Measured properties

In the laboratory, CuI (F-43m, zincblende, Z1,2 exciton, hydrogenic series, 4 K) shows an exciton binding energy of 62 meV. According to lab measurements, InP has an exciton binding energy of 5.12 meV.